composition	Young's modulus (experimental) [GPa]
Si3N4 (whiskers, typical manufacturer value)	370
Th0.977Ca0.023O1.977 (ceramic, ThO2 + 0.5 wt% CaO, sintered, 1173 K)	207
C (film, diamond, approximate value)	1000
BeO (polycrystal, corrected to zero porosity, 273 K)	379
Co (hcp)	203
W2C (Fe2N type)	421
Fe (α, bcc, maximum over crystal directions)	293
NiAl	190
Au (annealed)	77
Cr (whisker, along its axis, median)	248
Sn	47
SiO2 (amorphous, film, wet thermal oxide)	57
Si3N4 (ceramic, hot isostatically pressed, dense)	290
Al (EC grade conductor)	69
Pt0.909Rh0.091 (298 K)	194
Be (polycrystal, vacuum hot pressed, 293 K)	287